| formula | unit cell, measured |
|---|---|
| Dy(OH)WO4 (monoclinic P21/c) | a = 5.25 Å, b = 12.412 Å, c = 6.753 Å |
| Zn2GaSe3Br (cubic) | a = 5.595 Å |